Values from experiment

- NaAl3Si3O10(OH)2 (paragonite, natural, K-bearing (2.17 wt% K2O)): unit cell (experimental) a = 5.13 Å, b = 8.89 Å
- K3Al2(AsO4)3 (rhombohedral): unit cell (experimental) a = 13.39 Å, c = 18.98 Å
- Pr (P63/mmc, α, h.c.p.): unit cell (experimental) a = 3.67 Å, c = 11.84 Å
- MnN0.612 (η, face-centred tetragonal, composition from 13.5 wt% N): unit cell (experimental) a = 4.19 Å, c = 4.03 Å
- CsHgCl3 (perovskite, distorted perovskite, multiple cell): unit cell (experimental) a = 10.88 Å, b = 10.88 Å, c = 10.88 Å
- Ca2Al2SiO7 (P-421m, gehlenite): unit cell (experimental) a = 7.69 Å, c = 5.1 Å
- Mg2Ga (C22): unit cell (experimental) a = 7.87 Å, c = 6.95 Å
- MoC (γ, hexagonal): unit cell (experimental) c = 2.81 Å